As measured, S (β, 298.15 K) is found to have a formation enthalpy of 0.293 kJ/mol.
As measured, TiO2 (298 K) is found to have a formation enthalpy of -944.1 kJ/mol.
Cr2O3 (298 K) was studied experimentally, and its formation enthalpy equals -1134.7 kJ/mol.
VO (298 K) was studied experimentally, and its formation enthalpy equals -418 kJ/mol.
As measured, CrO3 (orthorhombic) is found to have a formation enthalpy of -584 kJ/mol.
As measured, HfH2 (298 K) is found to have a formation enthalpy of -133 kJ/mol.
As measured, HfO2 is found to have a formation enthalpy of -1147.7 kJ/mol.
As measured, BaCO3 (SOL-A, 298.15 K) is found to have a formation enthalpy of -1216.3 kJ/mol.
HfN (cubic, 298 K) was studied experimentally, and its formation enthalpy equals -369 kJ/mol.
KF (298 K) was studied experimentally, and its formation enthalpy equals -563 kJ/mol.
DyCl3 (modification stable at room temperature) was studied experimentally, and its formation enthalpy equals -996 kJ/mol.
As measured, CaCO3 (R-3c, calcite, assessed for consistency with phase equilibria, 298 K) is found to have a formation enthalpy of -1206.8 kJ/mol.
Fe3O4 (magnetite, 298 K) was studied experimentally, and its formation enthalpy equals -1115.7 kJ/mol.
CuO (from enthalpy of combustion of the metal) was studied experimentally, and its formation enthalpy equals -156.1 kJ/mol.
BN (P63/mmc, hexagonal (h-BN), 298 K) was studied experimentally, and its formation enthalpy equals -252.8 kJ/mol.
HgS (α) was studied experimentally, and its formation enthalpy equals -58 kJ/mol.